{"formula": "Y3Sc2Ga3O12 (Ia-3d, powder, garnet)", "source": "lab-measured", "unit cell": "a = 12.43 Å"}
{"formula": "MgNi2Sn (Fm-3m, Cu2AlMn type (L21))", "source": "lab-measured", "unit cell": "a = 6.11 Å"}